| formula | melting point [K], measured |
|---|---|
| BaB6 (cubic) | 2540 |
| SrBr2 (I) | 930 |
| ZrO2 (Fm-3m, fluorite) | 2960 |
| HCN | 260 |
| Cu2Te | 1400 |
| Mg (hcp) | 924 |
| BaO | 2290 |
| Cu2GeS3 (high-temperature) | 1210 |